Reported measurements

formula, source, microindentation hardness [GPa]
PrB6 (load presumably 490 mN), measured, 26.28